Measured properties

| formula | unit cell, experimental |
|---|---|
| H2O (P63/mmc, hexagonal ice, 273 K) | a = 4.51 Å, c = 7.35 Å |
| Cr4(OH)6(NH3)12Br6(H2O)2 | a = 22.58 Å, b = 13.93 Å, c = 10 Å |